Reported measurements

Task: give the experimental result for Li0.43Ni0.57O (rhombohedral, partially ordered Li and Ni).
Answer: magnetic order ferrimagnetic